By experiment, one obtains for ZnO (zincite, for Zn-O) a bond length of 2 Å.